Measured properties

By experiment, one obtains for AgCl (infrared, typical value in transparent range) a refractive index of 2. By experiment, one obtains for As2Se3 (amorphous, at 1560 nm, fiber core glass) a refractive index of 2.81. By experiment, one obtains for InP a refractive index of 3.4. By experiment, one obtains for Al2O3 (ceramic, at 1000 nm, α) a refractive index of 1.756. Measurements on Au (film, at 508 nm, electrolytically deposited) yield a refractive index of 0.908. By experiment, one obtains for SnO2 (P42/mnm, at 585.1 nm, cassiterite) a refractive index of 2. By experiment, one obtains for SrTiO3 (at 400 nm) a refractive index of 2.6639. By experiment, one obtains for ZnO (P63mc, at 589 nm, zincite, natural gem-quality mineral, trace Mn, along c) a refractive index of 2.029. Measurements on SiC (15R, in the basal plane) yield a refractive index of 2.65. Measurements on K2La(NO3)5(H2O)2 (greatest principal value) yield a refractive index of 1.56. By experiment, one obtains for CrSi2 (film, at 400 nm, polycrystalline film) a refractive index of 2.458. Measurements on TiO2 (Pbca, at 671.6 nm, brookite, greatest principal value) yield a refractive index of 2.6519. By experiment, one obtains for KH2PO4 (at 633 nm, KDP, along c) a refractive index of 1.4669. By experiment, one obtains for SiO2 (at 589 nm, tridymite, orthorhombic, synthetic, middle principal value) a refractive index of 1.47. Measurements on V2O5(H2O)3 (at 589 nm, navajoite, least principal value) yield a refractive index of 1.905. Measurements on Na4CaSi3O9 (at 589 nm, isometric) yield a refractive index of 1.571. Measurements on Si3N4 (at 589 nm, β, in the basal plane) yield a refractive index of 2.05. Measurements on CaSO4(H2O)2 (at 589 nm, gypsum, anisotropic crystal) yield a refractive index of 1.52. By experiment, one obtains for LiIO3 (α, along c) a refractive index of 1.7165. By experiment, one obtains for PbSe (at 10000 nm, 300 K) a refractive index of 4.75. By experiment, one obtains for Mg1.8Fe0.2SiO4 (Pnma, at 589 nm, olivine, natural gem crystal, least principal value) a refractive index of 1.65. By experiment, one obtains for Mg(OH)2 (at 589 nm, brucite, in the basal plane) a refractive index of 1.566. Measurements on Na2Al12O19 (at 589 nm, hexagonal, along c) yield a refractive index of 1.65. Measurements on TiO2 (I41/amd, at 687 nm, anatase, along c) yield a refractive index of 2.476.